{"formula": "MgAl2O4 (for O, 1705 to 2013 K)", "source": "measured", "diffusion prefactor D0 [cm²/s]": 0.89}
{"formula": "Si (for B)", "source": "measured", "diffusion prefactor D0 [cm²/s]": 0.065}
{"formula": "ZnS (F-43m, zinc blende, 0.5 atm S2 vapor, for S)", "source": "measured", "diffusion prefactor D0 [cm²/s]": 8e-05}
{"formula": "Al (for Al, 700 to 900 K)", "source": "measured", "diffusion prefactor D0 [cm²/s]": 1.7}